compound	density (experimental) [g/cm³]
Gd (hexagonal, 293 K)	7.87
LiIO3 (point group 6)	4.47
PbCO3 (298 K)	6.6
Ce2S3	5.19
K3PO4 (290 K)	2.564
Cu (polycrystal, commercial M4 grade)	8.89
Al2SiO5 (Pnnm, andalusite)	3.17
H2O (Fd-3m, ice Ic)	0.931
Cu (polycrystal, electrodeposited from cyanide bath, no addition agents)	8.912
Mg3SiO4F2 (norbergite)	3.15
PbCrO4 (specific gravity at 60/60 F)	6.12
ThSiO4 (I41/amd, α, zircon type (thorite), grown from tungstate melt)	6.63
As (α, metallic)	5.72
NaClO4(H2O)1 (hexagonal)	2.02
Al2O3 (R-3c, corundum, specific gravity of ruby)	4.02
LuAlO3 (Ce-doped scintillator)	8.34
Be (fiber)	1.86
FeSO4(H2O) (monoclinic)	2.97
As (metallic (γ))	5.7
CaMnSi2O6 (bustamite)	3.3
SrRh2 (Fd-3m, Cu2Mg type (C15))	8.605
Ca2SiO4 (γ (lime olivine), 298 K)	2.938
InBr3	4.75
Al6Si2O13 (Pbam, powder, mullite, X-ray density, 298 K)	3.17
Cu (Fm-3m, specific gravity of mineral)	8.9
MgCaAl2(PO4)2(OH)4(H2O)7 (angastonite, triclinic, 298 K)	2.47
Na4SiO4	2.5
Lu2O3 (cubic)	9.481
W (approximate average value, 277 K)	19.3
Y3Al5O12 (Ia-3d, garnet, Ce-doped)	4.57
Na2MgAlF7 (Imma, weberite, measured specific gravity)	2.96
AgCl	5.552